Values from experiment

formula	static permittivity (experimental)
Ta2O5 (β, at 1 kHz, 292 K)	24